Reported measurements

W (polycrystal, clean filament) by measurement -> work function 104 kcal/mol